## HgSO4 (orthorhombic, specific gravity)
Experimental results
density: 6.47 g/cm³